Values from experiment

Experiment gives NH4NO3 (I (cubic), above 125 C) a unit cell of a = 4.4 Å.
Experiment gives KHoO2 (R-3m, powder, α-NaFeO2 type) a unit cell of a = 3.45 Å, c = 18.57 Å.
Experiments find that ThSiO4 (I41/amd, thorite, synthetic, higher-temperature synthesis) has a unit cell of a = 7.08 Å, c = 6.31 Å.
Experiments find that Th2Co17 (monoclinic) has a unit cell of a = 9.62 Å, b = 8.46 Å, c = 6.32 Å.
Experiments find that Cu3P (hexagonal) has a unit cell of c = 7.144 Å.
Experiment gives BaGeSe3 a unit cell of a = 7.02 Å, b = 14.13 Å, c = 6.05 Å.
Experiments find that CdAl12O19 has a unit cell of a = 5.63 Å, c = 22.58 Å.
Experiments find that Cu3VS4 (cubic, P-43m cell) has a unit cell of a = 5.37 Å.
Experiment gives ZnO (Fm-3m, NaCl type) a unit cell of a = 4.28 Å.
Experiments find that (NH4)2NiF4 (I4/mmm, K2NiF4 type) has a unit cell of a = 4.084 Å, c = 13.79 Å.
Experiments find that Fe2O3 (R-3c, hematite, bulk) has a unit cell of a = 5.032 Å, c = 13.737 Å.
Experiments find that Ta5Si3 (tetragonal) has a unit cell of a = 9.88 Å, c = 5.06 Å.